Measurements on Sn (α) yield a static permittivity of 23.8.
By experiment, one obtains for Al6Si2O13 (mullite, 298 K) a static permittivity of 6.6.
Measurements on BaTiO3 (perovskite, approximate, 298 K) yield a static permittivity of 2000.
Measurements on SiO2 (amorphous, fused quartz, 298 K) yield a static permittivity of 3.78.
By experiment, one obtains for SiO2 (quartz, static, in the basal plane) a static permittivity of 4.69.
By experiment, one obtains for EuTe (Fm-3m) a static permittivity of 6.9.
By experiment, one obtains for LiTaO3 (at 1 kHz) a static permittivity of 47.
Measurements on Ca3Mg2Nb4TiO17 (ceramic, at 3.9 GHz) yield a static permittivity of 37.5.